Experimental results

## CaSO4 (Cmcm, anhydrite, 298 K)
Measured results
heat capacity: 99.66 J/(mol K)

## Ti2O3 (298 K)
Measured results
heat capacity: 95.36 J/(mol K)

## Sn (mean over 0-100 C, 273 to 373 K)
Measured results
heat capacity: 28.5 J/(mol K)

## Ca3(PO4)2 (298 K)
Measured results
heat capacity: 231.6 J/(mol K)

## Li2CO3 (298 K)
Measured results
heat capacity: 99.1 J/(mol K)

## HgS (cinnabar, 298 K)
Measured results
heat capacity: 48.1 J/(mol K)

## Si3N4 (ceramic, 298 K)
Measured results
heat capacity: 100 J/(mol K)

## LiAlSi2O6 (β-spodumene, 298 K)
Measured results
heat capacity: 162.8 J/(mol K)

## BaSiO3 (296.17 K)
Measured results
heat capacity: 89.75 J/(mol K)

## Si3N4 (ceramic, hot-pressed)
Measured results
heat capacity: 99.85 J/(mol K)

## ZrF4 (298 K)
Measured results
heat capacity: 103.7 J/(mol K)

## Cu (mean over range, 273 to 373 K)
Measured results
heat capacity: 24.5 J/(mol K)

## Li (293 K)
Measured results
heat capacity: 25 J/(mol K)

## Fe3O4 (297 to 372 K)
Measured results
heat capacity: 162.5 J/(mol K)

## AuMg2 (mean over 17-100 C, 290 to 373 K)
Measured results
heat capacity: 73.8 J/(mol K)

## Pt (298 K)
Measured results
heat capacity: 25.96 J/(mol K)